Experimental results

composition & method & unit cell \\
\hline
HoB66 (cubic) & experiment & a = 23.38 Å \\
Be2SiO4 (R-3, phenakite) & experiment & a = 12.485 Å, c = 8.264 Å \\
NiAl2O4 (Fd-3m, spinel) & experiment & a = 8.045 Å \\
CuSmO2 (R-3m, delafossite) & experiment & a = 3.663 Å, c = 17.078 Å \\
Na2Rb2P4O12(H2O)2 (triclinic) & experiment & a = 11.577 Å, b = 8.006 Å, c = 8.032 Å \\
NiSn (P63/mmc, NiAs type) & experiment & a = 4.089 Å, c = 5.184 Å \\
Nb0.8Sn0.2 (Pm-3n, A15) & experiment & a = 5.29 Å \\
Na3BP2O8 (monoclinic) & experiment & a = 12.567 Å, b = 10.29 Å, c = 10.21 Å \\
CaCO3 (vaterite) & experiment & a = 7.15 Å, c = 16.95 Å \\
Pb3SeO5 (orthorhombic) & experiment & c = 5.753 Å \\
UClF3 (cubic, impure sample) & experiment & a = 8.64 Å \\
FeP4Si4 (triclinic) & experiment & a = 4.876 Å, b = 5.545 Å, c = 6.064 Å \\